Experimental results

When (NH4)2SO4 (at 671 nm, greatest principal value) is measured, the refractive index is 1.5289. When MgAl2O4 (Fd-3m, at 589 nm, spinel, natural) is measured, the refractive index is 1.717. When KAlSi3O8 (at 589 nm, sanidine, least principal value) is measured, the refractive index is 1.5206. Researchers measured KNbO3 (at 488 nm, least principal value) and found that its refractive index is 2.2275. When Sm2(SO4)3(H2O)8 (at 589 nm, monoclinic, least principal value) is measured, the refractive index is 1.543. Researchers measured CaAl4Si2O10(OH)2 (at 589 nm, margarite, middle principal value) and found that its refractive index is 1.648. Researchers measured Se (amorphous, at 589.3 nm, glassy) and found that its refractive index is 2.78. When Pb2SnO4 (at 589 nm, tetragonal, along c) is measured, the refractive index is 2.31. Researchers measured GaP (at 488 nm) and found that its refractive index is 3.638. Researchers measured PbSO4 (at 656 nm, anglesite, least principal value, 293 K) and found that its refractive index is 1.8698. When ZrO2 (film, deposited at 30 C) is measured, the refractive index is 1.9. When Te (n_infinity, electronic long-wavelength limit, along c) is measured, the refractive index is 6.222. Researchers measured TlI (at 750 nm, β) and found that its refractive index is 2.78. When Xe (at 488 nm, solid, 60 K) is measured, the refractive index is 1.49. Researchers measured Sb2S3 (film, at 500 nm) and found that its refractive index is 3. Researchers measured Ca2P2O7 (at 589 nm, α (high-temperature form), orthorhombic, greatest principal value) and found that its refractive index is 1.605. Researchers measured MgSiO3 (Pbca, at 589 nm, enstatite (orthorhombic), middle principal value) and found that its refractive index is 1.649. Researchers measured KCl (average, nominally visible light, 298 K) and found that its refractive index is 1.49. When CeO2 is measured, the refractive index is 2.33. Researchers measured Fe0.947O (at 589 nm, wustite) and found that its refractive index is 2.32. When B (R-3m, at 1000 nm, β-rhombohedral) is measured, the refractive index is 3. Researchers measured PtCl2Br2 (at 589 nm, only one index listed) and found that its refractive index is 2.07. When Sr0.75Ba0.25Nb2O6 (at 630 nm) is measured, the refractive index is 2.3. Researchers measured Ba0.25Sr0.75Nb2O6 (P4bm, at 632.8 nm, along c) and found that its refractive index is 2.2987.